According to lab measurements, Ag0.9647Zn0.0353 has an elastic constant C44 of 45.77 GPa.
According to lab measurements, RbI (Fm-3m, NaCl structure, adiabatic, 298 K) has an elastic constant C44 of 2.78 GPa.
According to lab measurements, Mg (adiabatic, 298 K) has an elastic constant C44 of 16.42 GPa.
In the laboratory, NiSO4(H2O)6 (tetragonal, 298 K) shows an elastic constant C44 of 11.56 GPa.
In the laboratory, Mg0.8Fe0.2SiO3 (orthorhombic pyroxene, 298 K) shows an elastic constant C44 of 82.8 GPa.
In the laboratory, Cu2MnAl (bcc, 298 K) shows an elastic constant C44 of 94 GPa.
According to lab measurements, CsCl (Pm-3m, CsCl type, 286 K) has an elastic constant C44 of 8.17 GPa.
According to lab measurements, Ca3Fe2Si3O12 (andradite, garnet, 96 mol% andradite, 298 K) has an elastic constant C44 of 85 GPa.